According to lab measurements, Co2C (Co2N type, orthorhombic) has a unit cell of b = 4.46 Å.
In the laboratory, Li1.4Mn0.7Ni0.3O2.4 (R-3m, powder, α-NaFeO2 type) shows a unit cell of a = 2.87 Å, c = 14.27 Å.
According to lab measurements, Ag2SO4 (P63mc, high-temperature hexagonal, high-temperature modification) has a unit cell of a = 5.54 Å.
According to lab measurements, Fe2TiO4 (Fd-3m, spinel) has a unit cell of a = 8.5 Å.